Values from experiment

In the laboratory, LaAlO3 (at microwave frequency) shows a static permittivity of 23.4. In the laboratory, CoNb2O6 (at 5-500 kHz, along b, 298 K) shows a static permittivity of 21.4. According to lab measurements, HfO2 (film, mixed monoclinic and orthorhombic, at 100 kHz, ALD film annealed at 1030 C, slight Al interdiffusion, 298 K) has a static permittivity of 15. According to lab measurements, TiO2 (P42/mnm, rutile, 298 K) has a static permittivity of 100.